composition, source, defect level below the conduction band [meV]
"SiC (P63mc, 4H, donor, cubic site, for N)", measured, 124
"Si (donor, for As)", measured, 54
"CdS (interstitial donor, for Na)", measured, 32
"SnO2 (donor, approximate, Sb-doped to 1e18 cm-3, for Sb)", measured, 12
"AlSb (donor, ground state, measured transition plus calculated 2p± binding energy, for Te)", measured, 71
"GaP (donor, P site, low temperature, for Te)", measured, 93
"SiC (P63mc, 6H, donor, two cubic C sites unresolved, for N)", measured, 125
"GaN (donor, N site, low concentration limit, for O)", measured, 39
GaAs (for Si), measured, 5.8
"CuInS2 (donor, for S vacancy)", measured, 35
"GaAs (+/0 transition, undoped, from temperature-dependent Fermi level, for As vacancy)", measured, 100
"SiC (P63mc, 6H, donor, cubic site, for N, 298 K)", measured, 140